Values from experiment

Task: give the experimental result for SiO2 (d11, crystal of point group 32).
Answer: second-harmonic coefficient 0.33 pm/V

Task: give the experimental result for KNbO3 (orthorhombic (mm2), d33, fundamental 1064 nm where available).
Answer: second-harmonic coefficient -20.5 pm/V

Task: give the experimental result for K3Li2Nb5O15 (at 800 nm, tetragonal, d31).
Answer: second-harmonic coefficient 11.8 pm/V

Task: give the experimental result for LiB3O5 (d31 = d15).
Answer: second-harmonic coefficient 0.85 pm/V

Task: give the experimental result for GaSe (P-6m2, d22).
Answer: second-harmonic coefficient 54.4 pm/V

Q: What second-harmonic coefficient has been measured for LiB3O5 (at 1064.2 nm, d32, absolute value)?
A: 0.85 pm/V.

Q: What second-harmonic coefficient has been measured for GdCa4O(BO3)3 (d12)?
A: 0.27 pm/V.

Task: give the experimental result for RbH2PO4 (at 694.3 nm, d36).
Answer: second-harmonic coefficient 0.36 pm/V

Q: What second-harmonic coefficient has been measured for ZnSe (F-43m, at 4700 nm, zincblende, d14)?
A: 20 pm/V.

Q: What second-harmonic coefficient has been measured for BaB2O4 (at 532 nm, d22)?
A: 2.6 pm/V.

Q: What second-harmonic coefficient has been measured for LiB3O5 (at 1064 nm, d32)?
A: 0.85 pm/V.

Task: give the experimental result for BaB2O4 (d22).
Answer: second-harmonic coefficient 2.2 pm/V